Laboratory data

| formula | bulk modulus [GPa], measured |
|---|---|
| W (Rydberg-Vinet fit, updated ruby pressure scale, 300 K) | 298.6 |
| Cd | 47.7 |
| Mg | 36.4 |
| MgO (Fm-3m, periclase) | 163 |
| Pt (isothermal, Vinet equation-of-state fit to shock and static data, 300 K) | 273 |
| Al2O3 (ceramic, 99.5% alumina, sintered, not fully dense) | 207 |
| Mg2SiO4 (polycrystal, adiabatic, Birch-Murnaghan fit, initial density 3.10 g/cm3) | 129 |
| BP | 169 |
| MgO | 160.5 |
| NaCl (302 K) | 23.81 |
| CaAl2Si2O8 (P-1, anorthite P-1, isothermal, K' fixed at 4, Al-Si order parameter 0.85) | 83.1 |
| NaF | 46.4 |